Experiments find that NH4H2PO4 (H2_2 type) has a unit cell of a = 7.54 Å, c = 7.56 Å.
Experiment gives Ta3B2 (tetragonal) a unit cell of c = 3.284 Å.
Experiments find that Ag12Te7 (α) has a unit cell of a = 13.46 Å, c = 8.47 Å.
Experiment gives Sr(Mg0.33Nb0.67)O3 (hexagonal ordered Ba(Sr0.33Ta0.67)O3 type perovskite) a unit cell of a = 5.66 Å, c = 6.98 Å.
Experiment gives Lu2RuB6 (powder, Y2ReB6 type) a unit cell of a = 9.014 Å, b = 11.388 Å, c = 3.583 Å.
Experiments find that SrTbO3 (orthorhombic, Pnma setting) has a unit cell of a = 5.962 Å, b = 8.351 Å, c = 5.873 Å.
Experiment gives (SmS)1.19TaS2 (misfit layer, SmS layer subcell) a unit cell of b = 5.56 Å.
Experiment gives Zn7Cu(OH)13(SiO(OH)3)(SO4) (P3, bechererite) a unit cell of a = 8.319 Å, c = 7.377 Å.